formula, source, work function [eV]
W (average value), measured, 4.5
"ZnO ((10-10) face, UHV cleaved)", measured, 4.64
"C (graphite, highly oriented pyrolytic graphite)", measured, 4.7
W (capacitor top electrode material), measured, 4.75
Ta (approximate value), measured, 4.2
Rb, measured, 2.16
"Na (Im-3m, film, (110) face, bcc, deposited on W(110), face not verified)", measured, 2.45
"Rb (film, referred to 0 K, film deposited on glass at 77 K in ultrahigh vacuum, 0 K)", measured, 2.21
Pd (approximate value), measured, 5.6
"ZrC (polycrystal, effective work function for A = 120 A/cm2/K2, vacuum hot-pressed, 1800 K)", measured, 4.39
"SrB6 (effective, with Richardson constant 0.14 A/cm2/K2)", measured, 2.67
"Fe (polycrystal, β, high-temperature phase)", measured, 4.62